Reported measurements

By experiment, one obtains for HgI2 (red, 291 to 398 K) a volume thermal expansion coefficient of 140 10⁻⁶/K.

By experiment, one obtains for Pt a volume thermal expansion coefficient of 25.2 10⁻⁶/K.

Measurements on RbI (mean over range, 194 to 273 K) yield a volume thermal expansion coefficient of 119 10⁻⁶/K.

By experiment, one obtains for BeAl2O4 (Pnma, chrysoberyl, 298 to 963 K) a volume thermal expansion coefficient of 23.9 10⁻⁶/K.

Measurements on (Mg0.4Fe0.6)2SiO4 (Fd-3m, spinel, in vacuum, from Grüneisen-theory fit to measured V/V0, 294 K) yield a volume thermal expansion coefficient of 18.2 10⁻⁶/K.

Measurements on Mg2SiO4 (1700 K) yield a volume thermal expansion coefficient of 46.2 10⁻⁶/K.

Measurements on Na2B4O7(H2O)10 (C2/c, borax, 85 to 290 K) yield a volume thermal expansion coefficient of 100 10⁻⁶/K.

By experiment, one obtains for C (Fd-3m, diamond, 298 K) a volume thermal expansion coefficient of 3.5 10⁻⁶/K.

Measurements on Al (73 K) yield a volume thermal expansion coefficient of 21 10⁻⁶/K.

Measurements on Mg2SiO4 (Pnma, forsterite, 1200 K) yield a volume thermal expansion coefficient of 40.5 10⁻⁶/K.

Measurements on SrCO3 (strontianite, 300 K) yield a volume thermal expansion coefficient of 59.2 10⁻⁶/K.

By experiment, one obtains for SiO2 (P42/mnm, stishovite) a volume thermal expansion coefficient of 13.1 10⁻⁶/K.

Measurements on CaF2 (Fm-3m, fluorite, 293 K) yield a volume thermal expansion coefficient of 60.65 10⁻⁶/K.

By experiment, one obtains for BaCl2 (mean over range, 293 to 423 K) a volume thermal expansion coefficient of 60 10⁻⁶/K.

Measurements on SnO2 (P42/mnm, cassiterite, 313 K) yield a volume thermal expansion coefficient of 10.34 10⁻⁶/K.

By experiment, one obtains for AgGaS2 (I-42d, powder, chalcopyrite, 667 K) a volume thermal expansion coefficient of 10.77 10⁻⁶/K.

By experiment, one obtains for FeS2 (pyrite) a volume thermal expansion coefficient of 26.2 10⁻⁶/K.

By experiment, one obtains for HfW2O8 (90 to 300 K) a volume thermal expansion coefficient of -26.4 10⁻⁶/K.

By experiment, one obtains for C (graphite, approximate, 298 K) a volume thermal expansion coefficient of 25 10⁻⁶/K.

By experiment, one obtains for Mg2SiO4 (β (modified spinel)) a volume thermal expansion coefficient of 30.7 10⁻⁶/K.

By experiment, one obtains for Al2O3 (R-3c, polycrystal, corundum, 298 K) a volume thermal expansion coefficient of 16.3 10⁻⁶/K.

Measurements on CaO (300 K) yield a volume thermal expansion coefficient of 33.5 10⁻⁶/K.

By experiment, one obtains for Hg2Cl2 (calomel, 293 to 423 K) a volume thermal expansion coefficient of 103 10⁻⁶/K.

Measurements on H2SO4 (82 to 194 K) yield a volume thermal expansion coefficient of 220 10⁻⁶/K.